Measured properties

formula, source, unit cell
"KCrV2O7 (powder, monoclinic)", measured, b = 4.875 Å
"Ni0.5Zn0.5Fe2O4 (Fd-3m, ceramic, spinel, ferrite phase in PZT composite)", measured, a = 8.394 Å
"MnSeO4 (β, ZnSO4 type)", measured, a = 4.966 Å
"U (α, oC4)", measured, a = 2.86 Å
"KMg3AlSi3O10(OH)2 (phlogopite 1M, 298 K)", measured, "a = 5.326 Å, b = 9.21 Å, c = 10.311 Å"
"BiFe0.99Zr0.01O3 (R3c, ceramic, R3c distorted perovskite, hexagonal axes, 298 K)", measured, "a = 5.581 Å, c = 13.879 Å"
Sr2B2O5 (monoclinic), measured, "a = 11.85 Å, b = 5.35 Å, c = 7.71 Å"
BaMoO3 (cubic perovskite), measured, a = 4.04 Å
LaRu3Si2 (hexagonal LaRu3Si2 type), measured, "a = 5.676 Å, c = 7.12 Å"
GaN (hexagonal), measured, "a = 3.19 Å, c = 5.189 Å"
"NbSn2 (CuMg2 type, orthorhombic)", measured, b = 9.86 Å
"Pu2C3 (cubic, carbon-deficient)", measured, a = 8.132 Å